In the laboratory, HgSe (1.1e+18 carriers per cm³, Hall, 100 K) shows an electron mobility of 3.52 m²/(V s).
In the laboratory, PbS (pure, 300 K) shows an electron mobility of 0.06 m²/(V s).
According to lab measurements, Cd3As2 (6e+17 carriers per cm³, tetragonal, Hall, 12 K) has an electron mobility of 8 m²/(V s).
In the laboratory, Ge (Fd-3m, diamond, 77 K) shows an electron mobility of 3.6 m²/(V s).
In the laboratory, Si (intrinsic, pure) shows an electron mobility of 0.14 m²/(V s).
According to lab measurements, GaAs (film, n-type VPE, donors 4.33e14 cm-3, compensation 0.52, 78 K) has an electron mobility of 10 m²/(V s).
According to lab measurements, Ge (300 K) has an electron mobility of 0.38 m²/(V s).
In the laboratory, GaAs (film, n-type epitaxial layer, compensation ratio 0.77, 77 K) shows an electron mobility of 8.9 m²/(V s).
According to lab measurements, SiC (1e+17 carriers per cm³, 4H, doping level about 1e17 cm-3, 300 K) has an electron mobility of 0.05 m²/(V s).
According to lab measurements, Hg0.79Cd0.21Te (film, 3.8e+14 carriers per cm³, n-type MBE layer, bulk electrons separated from interface electrons, Hall, 110 K) has an electron mobility of 5.71 m²/(V s).
In the laboratory, GaP (1e+14 carriers per cm³, Hall, 300 K) shows an electron mobility of 0.017 m²/(V s).
In the laboratory, GaAs (298 K) shows an electron mobility of 0.8 m²/(V s).